Laboratory data

CoFeNiPd (Fm-3m, polycrystal, fcc) was studied experimentally, and its Curie temperature equals 955 K.
As measured, HoMo6S8 (Chevrel phase) is found to have a Curie temperature of 0.69 K.
EuO (powder, insulating sample) was studied experimentally, and its Curie temperature equals 69.3 K.
As measured, Fe15.8Pd84.2 is found to have a Curie temperature of 377 K.
As measured, Er2Mn2O7 (Fd-3m, pyrochlore) is found to have a Curie temperature of 35 K.
Yb3Fe5O12 (Ia-3d, garnet, ferrimagnetic Neel temperature) was studied experimentally, and its Curie temperature equals 548 K.
As measured, Fe2P0.95B0.05 is found to have a Curie temperature of 291 K.
Sr0.9Nd0.1Fe10Al2O19 (P63/mmc, M-type hexaferrite) was studied experimentally, and its Curie temperature equals 615 K.
As measured, LiMnFeF6 (β, ferrimagnet; ordering of 2d sublattice, 1a Fe unsplit to 4.2 K) is found to have a Curie temperature of 112.7 K.
K4Fe3F12 (La4Ti3O12 type hexagonal perovskite, approximate, canted pseudoferrimagnetic order) was studied experimentally, and its Curie temperature equals 120 K.
GdFe10.5Ti1.5 (I4/mmm, polycrystal, ThMn12 type, melt-spun ribbon, nominal composition) was studied experimentally, and its Curie temperature equals 600 K.
As measured, UCuAs2 (tetragonal) is found to have a Curie temperature of 131 K.
YFe10Cr2 (I4/mmm, ThMn12 type) was studied experimentally, and its Curie temperature equals 510 K.
UGe2 was studied experimentally, and its Curie temperature equals 50 K.
As measured, Ho0.44Au0.56 (amorphous) is found to have a Curie temperature of 11 K.
La(Fe0.9Si0.1)13 (Fm-3c, NaZn13 type) was studied experimentally, and its Curie temperature equals 199 K.
As measured, Fe3Ge is found to have a Curie temperature of 638 K.
As measured, HoCo4B (P6/mmm, CeCo4B type) is found to have a Curie temperature of 396 K.
Gd was studied experimentally, and its Curie temperature equals 293.4 K.
As measured, Dy2Mn2O7 (Fd-3m, pyrochlore) is found to have a Curie temperature of 39 K.
As measured, Tb2Co7B3 (P6/mmm) is found to have a Curie temperature of 350 K.
As measured, Fe0.9235Si0.0765 is found to have a Curie temperature of 1008 K.
As measured, Ho (P63/mmc, hcp) is found to have a Curie temperature of 20 K.
EuB6 (Pm-3m) was studied experimentally, and its Curie temperature equals 12 K.